Experiments find that YCl3 (AlCl3 type, 298 K) has a monoclinic angle β of 111 °.